[lab-measured] B4.3C (R-3m, (111) face): nanoindentation hardness = 45 GPa
[lab-measured] Ta (296.4 K): nanoindentation hardness = 1.57 GPa
[lab-measured] Cu4Al3 (polycrystal, ζ, 500 mN load): nanoindentation hardness = 8.16 GPa
[lab-measured] Ti (polycrystal, 50 mN load): nanoindentation hardness = 2.85 GPa
[lab-measured] Ti2AlC (film, cold-sprayed coating, 0.01 N load): nanoindentation hardness = 7.89 GPa
[lab-measured] SiO2 (amorphous, film, PECVD film on Si, 50 nm indentation depth): nanoindentation hardness = 9.5 GPa
[lab-measured] InP (F-43m, (100) face, zincblende, 298 K): nanoindentation hardness = 7.5 GPa
[lab-measured] CrN (film, as-deposited coating, 298 K): nanoindentation hardness = 22.86 GPa
[lab-measured] SiC (film, nanocrystalline film deposited at 700 C on Mo, about 95% dense, peak of depth curve): nanoindentation hardness = 37.3 GPa
[lab-measured] Si ((111) face, virgin surface, 100 uN load, about 7 nm depth): nanoindentation hardness = 11.7 GPa
[lab-measured] Ca5(PO4)3OH (film, hydroxyapatite, nanocrystalline, (002) texture, on Ti blasted with 250-320 um grit): nanoindentation hardness = 12.23 GPa
[lab-measured] Ga2O3 (film, β, approximate, nanocrystalline RF-sputtered film, deposited above 500 C): nanoindentation hardness = 20 GPa
[lab-measured] Si ((100) face, 0.2 mN load, 298 K): nanoindentation hardness = 11 GPa
[lab-measured] SiO2 (amorphous, fused quartz): nanoindentation hardness = 9.5 GPa
[lab-measured] Ta2O5 (film, PVD film on Ti-6Al-4V substrate): nanoindentation hardness = 5.2 GPa
[lab-measured] Bi2Se3 (film, polycrystalline, (00l)-textured): nanoindentation hardness = 2.1 GPa
[lab-measured] Ga2O3 (C2/m, (100) face, β, average over loads): nanoindentation hardness = 10.7 GPa
[lab-measured] Yb0.35Co4Sb12 (polycrystal, hot-pressed): nanoindentation hardness = 5.8 GPa
[lab-measured] C (amorphous, film, diamond-like carbon, sputtered at 500 C, 300 W, on Al): nanoindentation hardness = 22.5 GPa
[lab-measured] TiO2 (P42/mnm, film, rutile, 500 nm film on Si, filtered arc deposition at -400 V bias, 2 mN load): nanoindentation hardness = 17.6 GPa
[lab-measured] SiO2 (amorphous, labelled quartz, density and index of fused silica): nanoindentation hardness = 9.5 GPa
[lab-measured] TiN (film, 0.29 um thick coating): nanoindentation hardness = 24.9 GPa
[lab-measured] ZrO2 (ceramic, tetragonal, unirradiated, near-surface layer): nanoindentation hardness = 12.2 GPa
[lab-measured] C (amorphous, film, tetrahedral amorphous carbon (ta-C), 50 nm film on Si, corrected for substrate and tip blunting): nanoindentation hardness = 38 GPa
[lab-measured] Al2O3 (R-3c, sapphire, 60 mN load): nanoindentation hardness = 31.1 GPa
[lab-measured] SiO2 (film, 500 nm thick film): nanoindentation hardness = 11.9 GPa
[lab-measured] SiO2 (amorphous, fused silica, peak load 5852 uN): nanoindentation hardness = 9.76 GPa
[lab-measured] Si (N-doped Czochralski wafer bulk, Berkovitch tip, 0.4 mN load): nanoindentation hardness = 12.3 GPa
[lab-measured] Ca5(PO4)3OH (film, hydroxyapatite, nanocrystalline, (002) texture, on Ti blasted with 50 um grit): nanoindentation hardness = 15.2 GPa
[lab-measured] Al2O3 (ceramic, plateau value at larger depth, typical macrohardness): nanoindentation hardness = 20 GPa
[lab-measured] In2O3 (amorphous, film, as-sputtered on glass, 30 nm indentation depth, 298 K): nanoindentation hardness = 6.06 GPa
[lab-measured] Al2O3 (ceramic, approximate, contact depth 40-120 nm, load up to 14 mN, in 96 wt.% alumina ceramic): nanoindentation hardness = 30 GPa